Measured properties

According to lab measurements, Cu0.9583Ga0.0417 has an elastic constant C11 of 165.1 GPa.

According to lab measurements, Ar (Fm-3m, fcc, 10 K) has an elastic constant C11 of 4.24 GPa.